Laboratory data

compound	elastic constant C14 (lab-measured) [GPa]
Fe2O3 (R-3c, haematite)	-12.5
BaB2O4 (β (trigonal), 298 K)	12.3